Reported measurements

Experiment gives Y2Fe17N3 a unit cell of a = 8.65 Å, c = 8.44 Å. Experiment gives Ti0.6Rh0.4 (Pm-3m, CsCl type) a unit cell of a = 3.121 Å. Experiments find that BaTi0.96Zr0.04O3 (powder, cubic) has a unit cell of a = 4.017 Å. Experiments find that PrBa0.5Sr0.5Co2O5 (Pm-3m, powder, cubic perovskite, oxygen content 5+delta, 298 K) has a unit cell of a = 3.845 Å. Experiments find that CuEr5Pb3Se11 (orthorhombic) has a unit cell of c = 38.092 Å. Experiments find that Ta0.30Rh0.70 (α-TaRh3, cubic) has a unit cell of a = 3.884 Å. Experiments find that TbInAu (P-62m, powder, Fe2P type) has a unit cell of a = 7.69 Å. Experiments find that Bi2Te3 (rhombohedral) has a unit cell of c = 30.5 Å. Experiment gives CoSe (P63/mmc, B8) a unit cell of a = 3.61 Å, c = 5.28 Å. Experiments find that RbAgAlF6 (CsAgFeF6 type) has a unit cell of a = 7.152 Å, b = 7.182 Å, c = 10.135 Å. Experiment gives CuKPO4 a unit cell of c = 4.942 Å. Experiments find that Cu2GeS3 (tetragonal, low-temperature modification) has a unit cell of a = 5.326 Å, c = 10.438 Å. Experiment gives CrF2 (monoclinic distorted rutile) a unit cell of c = 3.51 Å. Experiment gives Nb2PdSe6 (powder) a unit cell of a = 10.357 Å, b = 3.362 Å, c = 12.141 Å. Experiment gives Pr3Ni13B2 (P6/mmm, 298 K) a unit cell of c = 10.96 Å. Experiment gives LiRhO2 (R-3m, CsCl2I type) a unit cell of a = 3.02 Å, c = 14.3 Å.